Laboratory data

Si (n-type, highest reported value, with HfSi2) | lab-measured | Schottky barrier for electrons 0.53 eV